Laboratory data

Researchers measured Al2O3 (corundum, isotropic polycrystalline average) and found that its bulk modulus is 252.9 GPa.

When KCl0.402Br0.598 (cubic, derived from single-crystal elastic constants, 298 K) is measured, the bulk modulus is 16.3 GPa.

When LaH3 is measured, the bulk modulus is 90 GPa.

Researchers measured Mg3.8Al0.4Si3.8O12 (polycrystal, garnet, adiabatic) and found that its bulk modulus is 162.6 GPa.

When SnO2 (adiabatic) is measured, the bulk modulus is 212.3 GPa.

When Co2SiO4 (Fd-3m, powder, spinel) is measured, the bulk modulus is 210 GPa.

Researchers measured MgSi2O4(OH)2 (phase D, isothermal, compression to 65 GPa, 298 K) and found that its bulk modulus is 151.4 GPa.

When Cu is measured, the bulk modulus is 122 GPa.